PbF2 (cubic) | measured | Debye temperature 225 K
Cr (fitted where Cv is about half the Dulong-Petit value, calorimetric) | measured | Debye temperature 460 K
Na (fit to heat capacity over a wide temperature range, pre-1926 data, calorimetric) | measured | Debye temperature 172 K
C (graphite, low-temperature limit, from reanalysed heat capacity data, calorimetric) | measured | Debye temperature 420 K
ZnSnAs2 (low-temperature limit) | measured | Debye temperature 271.1 K
Li (from heat capacity at T via T^3 law, calorimetric, 15 K) | measured | Debye temperature 328 K
Tl (calorimetric, 298 K) | measured | Debye temperature 91 K
Al | measured | Debye temperature 394 K
Ce (low-temperature value) | measured | Debye temperature 139 K
Ce (from heat capacity at T near half the Debye temperature, calorimetric) | measured | Debye temperature 110 K
Lu (at 0 K, calorimetric) | measured | Debye temperature 183.2 K
Li (low temperature limit) | measured | Debye temperature 344 K
Ta | measured | Debye temperature 240.15 K
W (Im-3m, A2 (bcc), low-temperature limit, calorimetric) | measured | Debye temperature 396 K
O (solid, at T about half the Debye temperature, calorimetric) | measured | Debye temperature 90 K
La (hexagonal) | measured | Debye temperature 135 K